By experiment, one obtains for Al (film, 22 keV electrons) a bulk plasmon energy of 14.8 eV.
Measurements on Na yield a bulk plasmon energy of 5.4 eV.
Measurements on BN (cBN) yield a bulk plasmon energy of 30.1 eV.
By experiment, one obtains for Cu a bulk plasmon energy of 19.3 eV.
Measurements on In (In islands on sputtered InP surface) yield a bulk plasmon energy of 11.7 eV.
By experiment, one obtains for SiO2 (amorphous, film) a bulk plasmon energy of 22.4 eV.
By experiment, one obtains for Bi2Sr2CaCu2O8 (in-plane charge-carrier plasmon, extrapolated to zero momentum transfer, in the basal plane) a bulk plasmon energy of 1 eV.
By experiment, one obtains for Ba (film, bcc, from reflectance-derived optical constants, approximate) a bulk plasmon energy of 7.4 eV.
Measurements on SiC (6H) yield a bulk plasmon energy of 22.5 eV.
Measurements on Be (peak of -Im(1/eps) at q = 0) yield a bulk plasmon energy of 18.4 eV.
Measurements on C (graphite, main low-loss peak, shifted by interband transition) yield a bulk plasmon energy of 27 eV.
By experiment, one obtains for NaCl a bulk plasmon energy of 15.5 eV.
By experiment, one obtains for Na a bulk plasmon energy of 5.6 eV.
Measurements on ZrSe2 (all 16 valence electrons, q perpendicular to c, in the basal plane) yield a bulk plasmon energy of 19.3 eV.
Measurements on Al yield a bulk plasmon energy of 14.4 eV.
Measurements on BN (film, hexagonal) yield a bulk plasmon energy of 25.5 eV.
By experiment, one obtains for ErH2 a bulk plasmon energy of 16.8 eV.
Measurements on TiS2 (all 16 valence electrons, q parallel to c, along c) yield a bulk plasmon energy of 21.3 eV.
Measurements on C (graphite, pi + sigma electron plasmon, q perpendicular to c, in the basal plane) yield a bulk plasmon energy of 27 eV.
By experiment, one obtains for LiF (approximate peak position, low momentum transfer) a bulk plasmon energy of 25 eV.
By experiment, one obtains for Al a bulk plasmon energy of 15 eV.
By experiment, one obtains for Cr a bulk plasmon energy of 24.9 eV.
By experiment, one obtains for Be (most intense loss band) a bulk plasmon energy of 19 eV.
By experiment, one obtains for Si (amorphous, film, evaporated at room temperature) a bulk plasmon energy of 16.1 eV.
Measurements on GaSb yield a bulk plasmon energy of 14.8 eV.
Measurements on KBr yield a bulk plasmon energy of 13.3 eV.
Measurements on C (P63/mmc, graphite, π+σ plasmon, from optical energy-loss function) yield a bulk plasmon energy of 25 eV.
Measurements on C60 (fullerite) yield a bulk plasmon energy of 27 eV.
By experiment, one obtains for Al0.72Ga0.28N (film) a bulk plasmon energy of 20.35 eV.
By experiment, one obtains for SN (polymeric (SN)x, conduction-electron plasmon, approximate, along b) a bulk plasmon energy of 2.5 eV.
By experiment, one obtains for Al a bulk plasmon energy of 15.4 eV.
By experiment, one obtains for Ti a bulk plasmon energy of 17.9 eV.